Gd3Co11B4 (P6/mmm, Ce3Co11B4 type, 298 K) by measurement -> unit cell c = 9.829 Å
Hg6Si2O7 (edgarbaileyite) by measurement -> unit cell a = 11.755 Å, b = 7.678 Å, c = 5.991 Å
Y4I5C by measurement -> unit cell a = 18.48 Å, b = 3.947 Å, c = 8.472 Å
Bi2.25Ca0.5Na1.25Nb3O12 by measurement -> unit cell a = 5.457 Å, b = 5.484 Å, c = 32.711 Å